Experimental results

formula	unit cell (experimental)
NH4CuCl3	a = 4.034 Å, b = 14.206 Å, c = 8.992 Å
LaBr3 (P63/m)	a = 7.971 Å, c = 4.522 Å
Co2C (Co2N type, orthorhombic)	b = 4.446 Å
Fe24Si4O43(OH)2 (powder, macaulayite, natural mineral, some Al for Fe)	a = 5.038 Å, b = 8.726 Å, c = 36.34 Å
Fe (Fm-3m, γ, fcc, 1273 K)	a = 3.654 Å
RbBa2SnS4Cl (monoclinic)	a = 9.883 Å, b = 8.806 Å, c = 12.437 Å
EuBa2Cu3O6.13 (P4/mmm, tetragonal, 10 K)	a = 3.879 Å, c = 11.811 Å
Co1.8Fe0.4Ti0.8O4 (Fd-3m, spinel)	a = 8.44 Å
SrFe0.95S0.05O3 (Pm-3m, powder, cubic perovskite, oxygen-deficient (3-delta, delta not given), prepared in air, some carbonate present)	a = 3.878 Å
PdSbSe (cobaltite type)	a = 6.323 Å
PbBi3WO8Cl	a = 3.894 Å, c = 14.34 Å
TmS (Fm-3m, NaCl structure)	a = 5.41 Å